Values from experiment

compound	saturation magnetisation (experimental) [T]
ZnFe2O4 (film, spinel, as-sputtered, nanocrystalline, partly amorphous, cation-disordered, field in plane, 300 K)	0.289
Fe3O4 (spinel, 298 K)	0.592
MnBi (low temperature, T to 0 K)	0.848
Fe (approximate, near saturation at about 50 Oe, 298 K)	2.136
CuFe3N (Pm-3m, film, antiperovskite, 80 nm thick polycrystalline film; value depends on thickness, 300 K)	0.504
Y1.6Ca1.4Fe3.9V0.7In0.4O12 (ceramic, garnet)	0.09
Y0.98Gd1.09Tm0.93Fe4.32Ga0.68O12 (Ia-3d, film, garnet, 298 K)	0.0168
Fe3O4 (Fd-3m, spinel, approximate value, 290 K)	0.6
Mn0.5Zn0.5Fe2O4 (ceramic, spinel)	0.25
SmFe11Ti	1.16
Dy (extrapolated to 0 K, 0 K)	3.67
Fe34Co66 (film, bcc, 1.43-14.3 nm film on GaAs(001))	2.149
Fe (powder, approximate value)	2.136
Fe0.5Co0.5 (nominal 50:50, 300 K)	2.46
BaFe12O19 (0 K)	0.666
Fe3O4 (Fd-3m, film, inverse spinel, evaporated or sputtered)	0.503